Measured properties

Experiments find that Na2SO4(H2O)10 (mirabilite, 297 K) has a unit cell of a = 11.51 Å, b = 10.38 Å, c = 12.83 Å.
Experiment gives LiFeRuO4 (Fd-3m, spinel) a unit cell of a = 8.37 Å.
Experiments find that CsBSi5O12 (powder, CAS zeolite type, orthorhombic, slightly Cs-deficient, approximately Cs0.9B0.9Si5.1O12) has a unit cell of a = 16.23 Å, b = 13.37 Å, c = 4.87 Å.
Experiment gives V6O13 (monoclinic P21/a, low-temperature phase, below 151 K) a unit cell of a = 11.96 Å, b = 3.71 Å, c = 10.06 Å.